Experimental results

Task: give the experimental result for Ta2O5 (amorphous, film).
Answer: density 8.4 g/cm³

Task: give the experimental result for FeAl(PO4)(OH)2(H2O) (childrenite).
Answer: density 3.15 g/cm³

Task: give the experimental result for BaO2(H2O2) (monoclinic).
Answer: density 4.04 g/cm³

Task: give the experimental result for Hg2NH2(OH)3 (Millon's base).
Answer: density 4.083 g/cm³